Researchers measured LiF (Fm-3m, NaCl type, from low-temperature heat capacity, calorimetric) and found that its Debye temperature is 732 K.

When Ga (orthorhombic, low-temperature limit (0 K), calorimetric) is measured, the Debye temperature is 322 K.

Researchers measured PdCoO2 (from in-plane resistivity, in the basal plane, resistivity) and found that its Debye temperature is 340 K.

Researchers measured Ba8Zn8Ge38 (diffraction) and found that its Debye temperature is 251 K.

When Cr (for T near half the Debye temperature, calorimetric) is measured, the Debye temperature is 430 K.

When LiCl (Fm-3m, NaCl structure, from room-temperature elastic constants, elastic, 298 K) is measured, the Debye temperature is 394 K.

When KF (Fm-3m, NaCl structure, from Debye-Waller factors, diffraction, 298 K) is measured, the Debye temperature is 316 K.

Researchers measured Ni (from Mössbauer recoilless fraction) and found that its Debye temperature is 406 K.

Researchers measured RbF (Fm-3m, NaCl type, approximate, temperature dependent) and found that its Debye temperature is 240 K.

When Ti3GeC2 (312 MAX phase, diffraction) is measured, the Debye temperature is 485 K.

When Ge (mostly from very low temperature heat capacity, calorimetric) is measured, the Debye temperature is 374 K.

When UO2 (Fm-3m, fluorite, Hill average of measured single-crystal constants, elastic, 296 K) is measured, the Debye temperature is 385.1 K.

Researchers measured Hf (effective value at T near half the Debye temperature, calorimetric) and found that its Debye temperature is 195 K.

When Ba8In16Ge30 (type-I clathrate, diffraction) is measured, the Debye temperature is 203 K.

When NiSe2 (near 0 K, from T^3 law, calorimetric) is measured, the Debye temperature is 297 K.

Researchers measured AgBr (calorimetric) and found that its Debye temperature is 140 K.

Researchers measured Ti (P63/mmc, hcp, approximate value) and found that its Debye temperature is 365 K.

Researchers measured SN (low-temperature limit, below about 5 K; chain polymer (SN)x, oriented fibre bundle, calorimetric) and found that its Debye temperature is 143 K.

Researchers measured FeS2 (from T^3 region of heat capacity, calorimetric) and found that its Debye temperature is 645 K.

When As2O3 (at T about half the Debye temperature, calorimetric) is measured, the Debye temperature is 140 K.

When Zn3P2 (P42/nmc, tetragonal, 160 K) is measured, the Debye temperature is 369 K.

When Pt (derived from measured sound speeds, elastic) is measured, the Debye temperature is 226 K.

When C (Fd-3m, diamond, from heat capacity near T = half theta, calorimetric) is measured, the Debye temperature is 2050 K.

Researchers measured Fe (representative value) and found that its Debye temperature is 420 K.